[lab-measured] Na(NH4)2Bi(NO2)6 (Fm-3, K3Co(NO2)6 type): unit cell = a = 10.99 Å
[lab-measured] Be4Si2O7(OH)2 (bertrandite): unit cell = a = 15.22 Å, b = 8.69 Å, c = 4.54 Å
[lab-measured] BaFe7O11 (Y, 298 K): unit cell = a = 5.9 Å, c = 43.6 Å
[lab-measured] Mn2Ga (F-43m, film, C1_b, cubic, out-of-plane parameter, film on V (001)): unit cell = a = 5.99 Å
[lab-measured] Na2Al2Si3O10(H2O)2 (natrolite, 361 K): unit cell = a = 18.43 Å, b = 18.71 Å
[lab-measured] Tl4O3 (monoclinic): unit cell = a = 10.89 Å
[lab-measured] Mo4Ru2Se8: unit cell = a = 9.69 Å, c = 10.82 Å
[lab-measured] U2O(PO4)2 (powder, orthorhombic): unit cell = a = 7.088 Å, b = 9.036 Å, c = 12.702 Å
[lab-measured] Na2CsC60 (fcc, sample No. 1 of two with same nominal composition): unit cell = a = 14.132 Å
[lab-measured] Na2Mo6Se6 (P63/m): unit cell = a = 8.65 Å
[lab-measured] ScClH1.06 (R-3m, ZrCl type): unit cell = a = 3.478 Å, c = 26.531 Å
[lab-measured] HgTl8 (bcc-type, more or less ordered): unit cell = a = 3.82 Å